Measured properties

RbBr (298 K) | measured | formation enthalpy -389 kJ/mol
MgSiO3 (enstatite, 298 K) | measured | formation enthalpy -1540 kJ/mol
ScCl3 (R-3, FeCl3 type, 298 K) | measured | formation enthalpy -943 kJ/mol
CoCO3 (hexagonal) | measured | formation enthalpy -716 kJ/mol
Tb(NO3)3(H2O)6 (hexahydrate) | measured | formation enthalpy -3050 kJ/mol
CaCO3 (R-3c, calcite) | measured | formation enthalpy -1210 kJ/mol
SeO2 (298 K) | measured | formation enthalpy -241 kJ/mol
ZnS (298 K) | measured | formation enthalpy -206 kJ/mol